Laboratory data

## Fe
Experimental results
saturation moment per atom: 2.218 μB